- BaAlF5 (powder, α, orthorhombic): density (lab-measured) 4.53 g/cm³
- V2O5 (Pmmn, 295.75 K): density (lab-measured) 3.352 g/cm³
- Dy (298 K): density (lab-measured) 8.53 g/cm³
- GaFeO3 (Pna21, orthorhombic, X-ray density, Ga(2-x)Fe(x)O3 with x near 1): density (lab-measured) 5.53 g/cm³
- CaMnFe(PO4)2(OH)(H2O)4 (Pbca, manganosegelerite, measured specific gravity): density (lab-measured) 2.76 g/cm³
- ErAl3: density (lab-measured) 5.498 g/cm³
- Cs (given as relative density): density (lab-measured) 1.87 g/cm³
- Cd (80 K): density (lab-measured) 8.8121 g/cm³
- KMgCl3(H2O)6 (carnallite, given as specific gravity): density (lab-measured) 1.6 g/cm³
- Tm2O3 (cubic): density (lab-measured) 8.77 g/cm³
- PdTe2 (P-3m1, Cd(OH)2 (C6) type): density (lab-measured) 8.33 g/cm³
- Ag0.8Cu0.2I (F-43m, miersite, natural mineral): density (lab-measured) 5.64 g/cm³